Laboratory data

## MoSi2 (I4/mmm, tetragonal, 100 g load)
Experimental results
Knoop hardness: 1257 kgf/mm²

## ZrB2 (ceramic, HK0.1, density above 95%, 298 K)
Experimental results
Knoop hardness: 2100 kgf/mm²

## Cu (973 K)
Experimental results
Knoop hardness: 8 kgf/mm²

## Al2O3 (1000 K)
Experimental results
Knoop hardness: 680 kgf/mm²

## Al2O3 (sapphire)
Experimental results
Knoop hardness: 2800 kgf/mm²

## ZnSe (F-43m, zincblende, 300 K)
Experimental results
Knoop hardness: 150 kgf/mm²

## As2Se3 (amorphous)
Experimental results
Knoop hardness: 156.2 kgf/mm²

## TiC
Experimental results
Knoop hardness: 2370 kgf/mm²

## CaF2 (fluorite)
Experimental results
Knoop hardness: 175 kgf/mm²

## TiB2
Experimental results
Knoop hardness: 3300 kgf/mm²

## W (Im-3m, (111) face, bcc, along [1-10])
Experimental results
Knoop hardness: 390 kgf/mm²

## MnS (Fm-3m, (001) face, rocksalt, along [110])
Experimental results
Knoop hardness: 183 kgf/mm²

## BeO ((10-11) face)
Experimental results
Knoop hardness: 1075 kgf/mm²

## SiC (CVD, 950 g load, 1670 K)
Experimental results
Knoop hardness: 410 kgf/mm²

## ZnO (wurtzite, 300 K)
Experimental results
Knoop hardness: 500 kgf/mm²

## TlBr (500 g load, along [110])
Experimental results
Knoop hardness: 11.9 kgf/mm²

## CdSe
Experimental results
Knoop hardness: 66 kgf/mm²

## SiC (black SiC abrasive grit, 200 g load)
Experimental results
Knoop hardness: 2679 kgf/mm²

## ScB2 (hexagonal)
Experimental results
Knoop hardness: 2600 kgf/mm²

## TiB2 (P6/mmm, ceramic, HK0.1, >95% dense, 673 K)
Experimental results
Knoop hardness: 1800 kgf/mm²

## ZrN (cubic)
Experimental results
Knoop hardness: 1800 kgf/mm²

## CrB2 (P6/mmm, AlB2 type, 100 g load)
Experimental results
Knoop hardness: 1700 kgf/mm²

## SiO2 (amorphous, Type I, electrically fused quartz)
Experimental results
Knoop hardness: 570 kgf/mm²

## Si (Fd-3m, diamond, surface microhardness)
Experimental results
Knoop hardness: 1150 kgf/mm²